Laboratory data

composition	melting point (measured) [°C]
FeI2	594
SbCl5	5
KSCN (monoclinic)	172
MgCu2 (Fd-3m, C15)	820
Tb2O3	2400
Gd2O3	2430
LiNO2	225
NaCN	562
NaCN	560
YAl3(BO3)4 (incongruent)	1290
Mo	2650
RuGe (approximate)	1500
Pr2(MoO4)3	1030
WC (approximate)	2870
Eu2O2S (trigonal)	2260
LiNO3(H2O)3 (congruent melting of hydrate)	30
Y0.99Nd0.01VO4 (I41/amd, zircon, Nd-doped, nominally 1 at%)	1810
Fe3C (cementite)	1230
CoO (Fm-3m, rock-salt (B1))	1800
N (solid)	-210
LaSc3(BO3)4	1600
Na	95
LaCl3(H2O)7	94
LaBr3 (Ce-doped)	783
KCl	760
KF(H2O)2	41
HfC (cubic (A1))	3890
SiO2 (quartz, approximate)	1470
S (rhombic, to pure S-lambda liquid)	113
Zr3Si2 (P4/mbm, D5a, incongruent)	2220
InBi (tetragonal, B10)	110
ZrC	3540